Experimental results

Experiment gives Ga2O3 (3.5e+17 carriers per cm³, β, n-type, valence band maximum relative to Fermi level pinned near conduction band, ARPES, 298 K) a band gap of 4.9 eV.

Experiments find that ZnO (P63mc, wurtzite, from exciton spectra) has a band gap of 3.44 eV.

Experiments find that Cu2ZnSnSe4 (kesterite, direct, approximate, 298 K) has a band gap of 1.0 eV.

Experiments find that BaTiO3 (tetragonal, 298 K) has a band gap of 3.26 eV.